| compound | zone-centre TO phonon [cm⁻¹], measured |
|---|---|
| InAs (298 K) | 220 |